LaF3 (high-pressure phase) by measurement -> bulk modulus 160 GPa
FeS (Pnma, MnP type, high-pressure phase, extrapolated to zero pressure, 298 K) by measurement -> bulk modulus 35 GPa